Laboratory data

- MgI2 (CdI2 type): melting point (lab-measured) 923 K
- UO2 (approximate): melting point (lab-measured) 3155 K
- HoBr3 (FeCl3 type): melting point (lab-measured) 1192 K
- P2F4: melting point (lab-measured) 186.5 K